Measured properties

Researchers measured Fe (α (bcc), to hexagonal ε phase, approximate, at low temperature) and found that its transition pressure is 13 GPa. When Sn (Sn-IV (oI2), to bcc Sn-V; lower stability limit of new phase, 298 K) is measured, the transition pressure is 40 GPa. Researchers measured Pm (hP4 (La type), to cF4 (Cu type), 298 K) and found that its transition pressure is 10 GPa. Researchers measured Zr (P63/mmc, α, hcp (Mg type), to ω-Zr, AlB2 type hP3, 298 K) and found that its transition pressure is 2.2 GPa.